compound & method & activation energy of diffusion [kcal/mol] \\
\hline
Tl (β, for Tl) & experiment & 20 \\
Li (polycrystal, 92.5% purity, for Cd, 353 to 447 K) & experiment & 16.05 \\
Nb0.66Ti0.34 (polycrystal, for Nb, 1773 to 2273 K) & experiment & 72 \\
Al0.371Zn0.629 (polycrystal, for Zn, 598 to 678 K) & experiment & 20 \\
CoFe (polycrystal, α, for Co, 1068 to 1218 K) & experiment & 60 \\
Ti (polycrystal, β, lower-energy term of two, for P, 1223 to 1873 K) & experiment & 24.1 \\
InAs (F-43m, zinc blende, for Cd, 873 to 1173 K) & experiment & 27 \\
Fe (Im-3m, α (bcc), 4.5-7.1 wt% Si, for Si, 1368 to 1620 K) & experiment & 48 \\
Fe0.9Ni0.1 (for Fe, 1223 to 1473 K) & experiment & 67 \\
Pd (Fm-3m, fcc, for Pd, 1333 to 1773 K) & experiment & 63.6 \\
Fe (Im-3m, α, paramagnetic range, for Fe, 1136 to 1172 K) & experiment & 57.3 \\
Fe (γ, chemical diffusion, 0-0.7 at.% Ti, for Ti, 1348 to 1498 K) & experiment & 60 \\
Au0.49Zn0.51 (β′ (ordered), for Zn, 701 to 923 K) & experiment & 27.5 \\
Fe0.9165Si0.0835 (α, chemical interdiffusion, for Si, 1173 to 1373 K) & experiment & 51.43 \\
U (polycrystal, gamma, for Zr, 1073 to 1273 K) & experiment & 16.5 \\
Fe (Im-3m, polycrystal, α, paramagnetic, for Ni, 1073 to 1173 K) & experiment & 61.9 \\
Ta (bcc, 1.07 at% O, near 500 °C, for O, 773 K) & experiment & 27.7 \\
AgAl11O17 (P63/mmc, beta alumina, for Ag, 298 to 673 K) & experiment & 4.05 \\
Pr (polycrystal, α, for Ag) & experiment & 25.4 \\
H2O (ice, for H2O) & experiment & 13.5 \\
Mg2SiO4 (forsterite, Fe-Mg interdiffusion, high-temperature regime, for Fe, along c, 1398 to 1473 K) & experiment & 61.1 \\
Fe (γ, 6.0 at% C, for C, 1023 to 1573 K) & experiment & 28.5 \\
Fe (with 0.001% Sn, for Fe, 1323 to 1623 K) & experiment & 71.15 \\
Ag0.94Sn0.06 (for Ag, 893 to 1073 K) & experiment & 37 \\
Ti (polycrystal, beta, low-energy term of two-exponential fit, for Cr, 1223 to 1873 K) & experiment & 35.1 \\
Fe0.982V0.018 (bcc, paramagnetic, linear Arrhenius region above about 900 C, tentative, for Fe) & experiment & 56.5 \\
Fe0.8386Cr0.1614 (for Fe, 868 to 950 K) & experiment & 54.1 \\
NaAlSi2O6(H2O) (analcime, water tracer diffusion near saturation, for H2O) & experiment & 17 \\
Ti (polycrystal, β, second of two listed Arrhenius terms, for Sn, 1223 to 1873 K) & experiment & 69.2 \\
Fe (α, for Fe) & experiment & 59.7 \\
CaFe2O4 (for Ca, 1073 to 1473 K) & experiment & 86 \\
Pb0.95Tl0.05 (for Pb, 480 to 596 K) & experiment & 25.75 \\